Reported measurements

According to lab measurements, Cu (microhardness, copper in hot-pressed Cu-Sn bond) has a Vickers hardness of 81 kgf/mm².
In the laboratory, Pb (polycrystal, annealed) shows a Vickers hardness of 5 kgf/mm².
According to lab measurements, AlN (ceramic, HV1) has a Vickers hardness of 1100 kgf/mm².
According to lab measurements, B has a Vickers hardness of 3300 kgf/mm².
According to lab measurements, Nb (Im-3m, bcc, 1473 K) has a Vickers hardness of 16 kgf/mm².
According to lab measurements, Au0.620Ag0.219Pd0.161 (polycrystal, annealed, composition converted from wt%) has a Vickers hardness of 90 kgf/mm².
According to lab measurements, BeO has a Vickers hardness of 1500 kgf/mm².
According to lab measurements, CaCO3 (R-3c, calcite) has a Vickers hardness of 140 kgf/mm².
According to lab measurements, Rh (Fm-3m, fcc, annealed) has a Vickers hardness of 101 kgf/mm².
In the laboratory, TiB2 (hexagonal, microhardness) shows a Vickers hardness of 2700 kgf/mm².
According to lab measurements, Nb0.329Ni0.145Al0.526 (P63/mmc, polycrystal, MgZn2-type Laves, grains in multiphase alloy) has a Vickers hardness of 958 kgf/mm².
In the laboratory, Pt (polycrystal, 99.999% pure wire, approximate) shows a Vickers hardness of 40 kgf/mm².
According to lab measurements, ZrC has a Vickers hardness of 2920 kgf/mm².
According to lab measurements, Pt (polycrystal, annealed, commercial purity) has a Vickers hardness of 37 kgf/mm².
In the laboratory, TiN (bulk material) shows a Vickers hardness of 2000 kgf/mm².
According to lab measurements, CsH2AsO4 (I-42d, KDP structure, along c) has a Vickers hardness of 84 kgf/mm².